Experimental results

Experiment gives PbO a Vickers hardness of 0.8 GPa.
Experiments find that Zr0.5Nb0.5C (cubic, 300 to 700 K) has a Vickers hardness of 28 GPa.